According to lab measurements, K0.25Na0.75NbO3 (pseudocubic (110)-oriented crystal, along [110]) has a piezoelectric coefficient d33 of 70 pC/N.